Experimental results

Task: give the experimental result for Ni (Fm-3m, A1, heat of sublimation at 298 K, 298 K).
Answer: cohesive energy 102.8 kcal/mol

Q: What cohesive energy has been measured for Tm (heat of formation of gaseous atoms)?
A: 56 kcal/mol.

Task: give the experimental result for Nb (sublimation enthalpy at 298 K, 298 K).
Answer: cohesive energy 185 kcal/mol

Task: give the experimental result for Co (corrected to 0 K, 0 K).
Answer: cohesive energy 105 kcal/mol

Task: give the experimental result for NbB2 (derived from the formation enthalpy).
Answer: cohesive energy 480.3 kcal/mol

Task: give the experimental result for Ar (solid, heat of atomization at melting point).
Answer: cohesive energy 1.8 kcal/mol

Task: give the experimental result for Be (heat of sublimation to free atoms, 298 K).
Answer: cohesive energy 76.6 kcal/mol

Q: What cohesive energy has been measured for Au (Fm-3m, A1, heat of sublimation at 298 K, 298 K)?
A: 88 kcal/mol.

Task: give the experimental result for Co (heat of atomization at 25 C, 298 K).
Answer: cohesive energy 101.6 kcal/mol

Task: give the experimental result for Ag (Fm-3m, fcc, heat of sublimation).
Answer: cohesive energy 68.4 kcal/mol

Q: What cohesive energy has been measured for Ta (sublimation enthalpy at 298 K, 298 K)?
A: 186.8 kcal/mol.

Task: give the experimental result for Pt (heat of atomisation).
Answer: cohesive energy 135 kcal/mol

Task: give the experimental result for Dy (heat of vaporization at 0 K, 0 K).
Answer: cohesive energy 70 kcal/mol

Q: What cohesive energy has been measured for InAs?
A: 130 kcal/mol.

Task: give the experimental result for Dy (P63/mmc, hcp, heat of sublimation).
Answer: cohesive energy 71.2 kcal/mol

Q: What cohesive energy has been measured for Be (enthalpy of atomisation at 298 K, not 0 K, 298.15 K)?
A: 77.9 kcal/mol.